Laboratory data

Q: What Young's modulus has been measured for CaF2 (polycrystal, Hill average computed from single-crystal elastic constants, 195 K)?
A: 113 GPa.

Task: give the experimental result for Cu (oxygen-free high-conductivity).
Answer: Young's modulus 117 GPa

Q: What Young's modulus has been measured for Cu (polycrystal, hard-drawn wire)?
A: 116 GPa.

Q: What Young's modulus has been measured for Mg (along c, 293 K)?
A: 50 GPa.

Q: What Young's modulus has been measured for WSe2 (suspended flake, 6 layers, in the basal plane)?
A: 166 GPa.

Task: give the experimental result for SiO2 (amorphous, fused silica, fully dense).
Answer: Young's modulus 68 GPa

Task: give the experimental result for SiC (ceramic, sintered, under 2% porosity).
Answer: Young's modulus 400 GPa

Task: give the experimental result for Pb0.71Sn0.29Te (Fm-3m, NaCl type, along [111], 298 K).
Answer: Young's modulus 35 GPa

Task: give the experimental result for U (α (orthorhombic)).
Answer: Young's modulus 206 GPa

Task: give the experimental result for Al (from single-crystal elastic compliances, along [100], 298 K).
Answer: Young's modulus 63 GPa

Q: What Young's modulus has been measured for ZnSe?
A: 70 GPa.

Q: What Young's modulus has been measured for FeB?
A: 400 GPa.

Q: What Young's modulus has been measured for Ti (film, 50 nm layer in graded coating)?
A: 140 GPa.

Q: What Young's modulus has been measured for Al2O3 (ceramic, 99.5% alumina ceramic)?
A: 380 GPa.

Q: What Young's modulus has been measured for TiO2 (ceramic, density 3.97 g/cm3)?
A: 230 GPa.

Task: give the experimental result for ZrC (ceramic, 1273 K).
Answer: Young's modulus 352 GPa

Q: What Young's modulus has been measured for Cu (polycrystal, hard-drawn solid wire, average)?
A: 110 GPa.

Q: What Young's modulus has been measured for Ni (film, nanocrystalline coating on Al foam, mean of four positions, line at 45 or 60 deg to interface)?
A: 222 GPa.

Q: What Young's modulus has been measured for Be (polycrystal, vacuum hot-pressed, hot extruded, 297 K)?
A: 303 GPa.

Q: What Young's modulus has been measured for Mo?
A: 360 GPa.

Q: What Young's modulus has been measured for Zr0.92Y0.16O2.08 (ceramic, 8YSZ, dense, 1173 K)?
A: 155 GPa.

Task: give the experimental result for Ti3SiC2 (312 MAX phase).
Answer: Young's modulus 343 GPa

Q: What Young's modulus has been measured for B4C (rhombohedral)?
A: 448 GPa.

Task: give the experimental result for Hf (typical value, varies with source and treatment).
Answer: Young's modulus 138 GPa

Task: give the experimental result for SiO2 (amorphous).
Answer: Young's modulus 72 GPa

Task: give the experimental result for Li0.12Na0.88Ta0.05Nb0.95O3 (ceramic, conventional ceramic, 85% P21ma and 14% R3c polymorphs).
Answer: Young's modulus 113 GPa

Q: What Young's modulus has been measured for SiC (ceramic, hot-pressed)?
A: 430 GPa.

Q: What Young's modulus has been measured for Ni (99.0% min purity)?
A: 207 GPa.

Task: give the experimental result for Al (fcc).
Answer: Young's modulus 70 GPa

Task: give the experimental result for Ba0.81Ca0.19TiO3 (ceramic, poled ceramic, 298 K).
Answer: Young's modulus 145 GPa

Task: give the experimental result for Ho.
Answer: Young's modulus 65 GPa

Task: give the experimental result for SiO2 (amorphous, film, thermal wet-grown oxide).
Answer: Young's modulus 75 GPa